According to lab measurements, GaAs (F-43m, zincblende, lower (zone-centre) valley) has an electron mass of 0.067 m_e.
In the laboratory, InSb (smallest effective mass) shows an electron mass of 0.015 m_e.
According to lab measurements, GaN (P63mc, wurtzite, average mass) has an electron mass of 0.22 m_e.
In the laboratory, InSb (n-type, 77 K) shows an electron mass of 0.0145 m_e.
According to lab measurements, AgBr (polaron mass, low microwave power, 47.7 GHz) has an electron mass of 0.29 m_e.
In the laboratory, Cd3As2 (amorphous, film, 7.1e+18 carriers per cm³, cyclotron mass, low temperature) shows an electron mass of 0.101 m_e.
According to lab measurements, Si has an electron mass of 0.25 m_e.
According to lab measurements, AgCl (polaron mass) has an electron mass of 0.43 m_e.
According to lab measurements, InSb (1e+19 carriers per cm³, heavily doped, raised by band non-parabolicity) has an electron mass of 0.06 m_e.
According to lab measurements, Si (density-of-states, including valley degeneracy) has an electron mass of 1.08 m_e.
According to lab measurements, Si (Fd-3m, diamond, longitudinal) has an electron mass of 0.93 m_e.
In the laboratory, CdS (from Cl donor Zeeman splitting, along c) shows an electron mass of 0.18 m_e.
According to lab measurements, InSb (density-of-states) has an electron mass of 0.0145 m_e.
According to lab measurements, ZnO (film, 5.9e+17 carriers per cm³, bare mass) has an electron mass of 0.23 m_e.
In the laboratory, ZnO (wurtzite, density-of-states) shows an electron mass of 0.27 m_e.
In the laboratory, As2Te3 (300 K) shows an electron mass of 0.36 m_e.